Reported measurements

## Hf
Measured results
melting point: 2227 °C

## LaC2 (congruent)
Measured results
melting point: 2356 °C

## KSCN
Measured results
melting point: 179 °C

## PbO
Measured results
melting point: 883 °C

## NO2SO3F
Measured results
melting point: 200 °C

## F2 (β)
Measured results
melting point: -219.67 °C

## RbF
Measured results
melting point: 772 °C

## LiBH4 (hexagonal)
Measured results
melting point: 275 °C